TmAu2 | experimental | Néel temperature 3 K
YMnO3 (hexagonal) | experimental | Néel temperature 76 K
EuCd2Sb2 (P-3m1, CaAl2Si2 type) | experimental | Néel temperature 7.4 K
Ce (β, h-layer Ce atoms, metastable phase) | experimental | Néel temperature 14 K
TbMo6S8 | experimental | Néel temperature 1 K
EuTe4 (film, epitaxial film about 40 nm thick on Si(100)) | experimental | Néel temperature 7.1 K
ErCu2Si2 (I4/mmm, ThCr2Si2 type, very flat susceptibility maximum) | experimental | Néel temperature 1.6 K
Co0.68Mn1.32P | experimental | Néel temperature 230 K
Ho (to basal plane spiral) | experimental | Néel temperature 133 K
LaMnO3 (Pnma, orthorhombic, A-type spin order) | experimental | Néel temperature 140 K
Ho (P63/mmc, hcp) | experimental | Néel temperature 131 K
Cr0.72Fe0.28Sb2 | experimental | Néel temperature 127 K
MnS (α, about 700 ppm O) | experimental | Néel temperature 152 K
GdBa2Cu3O7 (superconducting sample, oxygen content given only as 6+delta) | experimental | Néel temperature 2.2 K
TbNiAl2 (Cmcm, polycrystal, MgCuAl2 type, upper transition; second magnetic transition near 11.7 K) | experimental | Néel temperature 20 K
Cr0.32Pd0.68 (approximate) | experimental | Néel temperature 57 K
La2CoO4 | experimental | Néel temperature 275 K
Nd0.75Bi0.25MnO3 (Pnma, polycrystal, orthorhombic perovskite) | experimental | Néel temperature 77 K
KCuF3 (polytype a) | experimental | Néel temperature 38 K
MnBi2Te4 (exfoliated flake, 4 septuple layers thick) | experimental | Néel temperature 21 K
USb | experimental | Néel temperature 214 K
CeOs2Al10 | experimental | Néel temperature 28 K
UNi2Al3 (hexagonal) | experimental | Néel temperature 4.3 K
SmAu2Si2 | experimental | Néel temperature 16 K
La1.98Sr0.02CuO4 (approximate) | experimental | Néel temperature 10 K
Cr0.9812V0.0188 | experimental | Néel temperature 169 K
Er (hexagonal) | experimental | Néel temperature 82 K
ZnCr2Se4 (Fd-3m, spinel) | experimental | Néel temperature 20 K
DyBa2Cu3O7 (rare-earth sublattice ordering, oxygen-rich) | experimental | Néel temperature 1 K
CrN (cubic paramagnetic to orthorhombic antiferromagnetic transition) | experimental | Néel temperature 286 K
CoO (NaCl structure) | experimental | Néel temperature 291 K
MnAu2 | experimental | Néel temperature 363 K